composition & method & unit cell \\
\hline
BaGeO3 (pseudowollastonite, hexagonal) & experiment & a = 7.64 Å, c = 10.8 Å \\
Eu3S4 (I-42d) & experiment & a = 8.54 Å, c = 8.54 Å \\
FeSe (tP4) & experiment & a = 3.78 Å \\
W (β, cubic) & experiment & a = 5.05 Å \\
K4GeSe4 (cubic, 203 K) & experiment & a = 13.19 Å \\
Ba3La(PO4)3 (I-43d, powder, eulytite) & experiment & a = 10.52 Å \\
Li0.54Zn0.2Ti0.2V0.04Fe2.02O4 (ceramic, spinel) & experiment & a = 8.35 Å \\
Ca(OH)2 (P-3m1, portlandite (CdI2 type), 299 K) & experiment & a = 3.59 Å, c = 4.91 Å \\